Experimental results

As measured, V2AlC (211 MAX phase) is found to have a shear modulus of 116 GPa. Zr was studied experimentally, and its shear modulus equals 36 GPa. Al (treated as isotropic solid) was studied experimentally, and its shear modulus equals 26 GPa. Si3N4 (ceramic, average over several tests) was studied experimentally, and its shear modulus equals 123 GPa. As measured, LiNbO3 (trigonal, Hill average of single-crystal constants, adiabatic, 298 K) is found to have a shear modulus of 67 GPa. As measured, Zn (298 K) is found to have a shear modulus of 37 GPa. Al2BeO4 (chrysoberyl, isotropic aggregate value, 298 K) was studied experimentally, and its shear modulus equals 160 GPa. As measured, Dy2SrAl2O7 is found to have a shear modulus of 109 GPa. As measured, NbC (cubic, 2223 K) is found to have a shear modulus of 138 GPa. As measured, H2O (ice) is found to have a shear modulus of 3.9 GPa. V (average of experimental values, 298 K) was studied experimentally, and its shear modulus equals 50 GPa. ZrC (average shear modulus) was studied experimentally, and its shear modulus equals 168 GPa. Mg2SiO4 (wadsleyite (β), isotropic aggregate value, 298 K) was studied experimentally, and its shear modulus equals 114 GPa. Y (hexagonal) was studied experimentally, and its shear modulus equals 26 GPa. Ag was studied experimentally, and its shear modulus equals 30 GPa. LiF (Fm-3m, rock salt, adiabatic, Hill average from single-crystal constants, 298 K) was studied experimentally, and its shear modulus equals 49 GPa. Cu (fcc) was studied experimentally, and its shear modulus equals 46 GPa. As measured, HfC is found to have a shear modulus of 221 GPa. As measured, Ag (polycrystal, averaged literature data, extrapolated to 0 K with empirical linear temperature law, 0 K) is found to have a shear modulus of 31 GPa. As measured, Er (P63/mmc, hcp) is found to have a shear modulus of 30 GPa. MgAl2O4 (Fd-3m, spinel, natural crystal, isotropic Hashin-Shtrikman average of single-crystal constants, 999 K) was studied experimentally, and its shear modulus equals 100 GPa. As measured, Ir (average of experimental values, 298 K) is found to have a shear modulus of 220 GPa. As measured, Sb is found to have a shear modulus of 19 GPa. As measured, MgSiO3 (R-3, ilmenite, Voigt-Reuss-Hill average, 298 K) is found to have a shear modulus of 132 GPa. As measured, CsBr (polycrystal, Hill average computed from single-crystal elastic constants, 220 K) is found to have a shear modulus of 9.3 GPa. Al2O3 (ceramic) was studied experimentally, and its shear modulus equals 148 GPa. ZnO (298 K) was studied experimentally, and its shear modulus equals 46 GPa. As measured, W (cubic, 298 K) is found to have a shear modulus of 160 GPa. Ti (P63/mmc, polycrystal, α, hcp, untextured, 1155 K) was studied experimentally, and its shear modulus equals 20 GPa. As measured, CoF2 (P42/mnm, rutile, Hill average from single-crystal elastic constants, 298 K) is found to have a shear modulus of 39 GPa. Pb (Fm-3m, fcc) was studied experimentally, and its shear modulus equals 8.5 GPa. Al (rounded engineering value) was studied experimentally, and its shear modulus equals 27 GPa.